MnTe (F-43m, film, zincblende, s-p bandgap, MBE epilayer, optical reflectance) by measurement -> band gap 3.2 eV
Bi0.5In0.5TaO4 by measurement -> band gap 2.7 eV